Measured properties

formula & method & exciton binding energy [meV] \\
\hline
Si (low temperature, accepted value) & experiment & 14.7 \\
CdS (P63mc, wurtzite, A exciton) & experiment & 28 \\